Experimental results

ZnS (α, n_infinity, electronic long-wavelength limit, in the basal plane) | experimental | refractive index 2.3
Ho2O3 (Ia-3, at 589 nm, C) | experimental | refractive index 2
SiO2 (at 589 nm, hexagonal, in the basal plane) | experimental | refractive index 1.5
SiO2 (melanophlogite) | experimental | refractive index 1.5
CaCO3 (R-3c, at 431 nm, calcite, along c) | experimental | refractive index 1.5
Ca2Al1.4Fe0.6SiO7(H2O)8 (at 589 nm, gehlenite hydrate, hexagonal plates, mean index) | experimental | refractive index 1.5
HgS (at 694 nm, in the basal plane, 293 K) | experimental | refractive index 2.8
SnSe (orthorhombic distorted rock-salt, 300 K) | experimental | refractive index 3.9
(Al2O3)4(H2O) (at 589 nm, akdalaite, along c) | experimental | refractive index 1.7
LiInS2 (at 425 nm, along a) | experimental | refractive index 2.4
Ca2B6O11(H2O)5 (at 589 nm, colemanite, average for natural mineral, middle principal value) | experimental | refractive index 1.6
Zn(UO2)2(AsO4)2(H2O)10 (at 589 nm, metalodevite, tetragonal crystal) | experimental | refractive index 1.6
LiLaSiO4 (at 589 nm, middle principal value) | experimental | refractive index 1.9
Ni(OH)2 (at 589 nm, in the basal plane) | experimental | refractive index 1.8
KH2PO4 (visible, at 590 or 630 nm, along c) | experimental | refractive index 1.5
Be (at 516.6 nm, 298 K) | experimental | refractive index 3
Al2SiO5 (at 589 nm, kyanite, greatest principal value) | experimental | refractive index 1.7
MnCa6(Be2OOH)2(Si3O10)2 (at 589 nm, harstigite, middle principal value) | experimental | refractive index 1.7
Na3AlF6 (film, at 550 nm, indicative, varies with preparation) | experimental | refractive index 1.4
MgO (film, at 780 nm, thin buffer layer on Si) | experimental | refractive index 1.7
Zn2SiO4 (at 589 nm, willemite, in the basal plane) | experimental | refractive index 1.7
CoSeO3(H2O)2 (P21/c, at 589 nm, cobaltomenite, greatest principal value) | experimental | refractive index 1.8
Fe3(OH)2(PO4)2(H2O)8 (at 589 nm, least principal value) | experimental | refractive index 1.6
P (amorphous, at 589 nm) | experimental | refractive index 3
CaB2(SiO4)2 (at 589 nm, danburite, greatest principal value) | experimental | refractive index 1.6
GaN (at 1000 nm) | experimental | refractive index 2.3
K2Al12O19 (at 589 nm, β-alumina, in the basal plane) | experimental | refractive index 1.7
AgCl (Fm-3m, at 656 nm, cerargyrite) | experimental | refractive index 2
CaCO3 (R-3c, at 2324 nm, calcite, along c) | experimental | refractive index 1.5
(PbMg0.3333Nb0.6667O3)0.65(PbTiO3)0.35 (at 1550 nm, in the basal plane, 294 K) | experimental | refractive index 2.5
K2FeCl5(H2O) (at 589 nm, erythrosiderite, least principal value) | experimental | refractive index 1.7
YVO4 (at 589 nm, wakefieldite, in the basal plane) | experimental | refractive index 2